Reported measurements

SiC (ceramic, dense single-phase, 298 K) by measurement -> shear modulus 204 GPa
SiO2 (amorphous, synthetic quartz glass) by measurement -> shear modulus 30.99 GPa
Ho (P63/mmc, hcp) by measurement -> shear modulus 26.7 GPa
Na2Al2Si3O10(H2O)2 (natrolite, isotropic polycrystalline average) by measurement -> shear modulus 28 GPa
Al (polycrystal, Hill average of single-crystal elastic constants, 373.2 K) by measurement -> shear modulus 24.7 GPa
La (P63/mmc, dhcp) by measurement -> shear modulus 14.9 GPa
Hf by measurement -> shear modulus 53 GPa
NiCoCrFe (Fm-3m, fcc) by measurement -> shear modulus 90.8 GPa
MgO (Fm-3m, rock-salt, approximate, 300 K) by measurement -> shear modulus 130 GPa
Ti2SC (211 MAX phase) by measurement -> shear modulus 129 GPa
Er (hcp) by measurement -> shear modulus 28.3 GPa
Fe0.92O (Fm-3m, rock salt, Hill average from single-crystal constants, 298 K) by measurement -> shear modulus 46.1 GPa
Al2O3 (trigonal) by measurement -> shear modulus 164 GPa
MgO (Fm-3m, periclase, isotropic average, 298 K) by measurement -> shear modulus 130.3 GPa
Ag (bulk) by measurement -> shear modulus 30 GPa
CdI2 (P-3m1, CdI2 type, Hill average of single-crystal elastic constants, 298 K) by measurement -> shear modulus 8.51 GPa
Y (P63/mmc, hcp) by measurement -> shear modulus 25.8 GPa
NaBr (Fm-3m, rocksalt) by measurement -> shear modulus 11.6 GPa
Cu0.71Zn0.29 (70/30 brass) by measurement -> shear modulus 37 GPa
Nd by measurement -> shear modulus 16.3 GPa
Zn (P63/mmc, hcp (Mg type)) by measurement -> shear modulus 34.3 GPa
Ba (bcc) by measurement -> shear modulus 4.9 GPa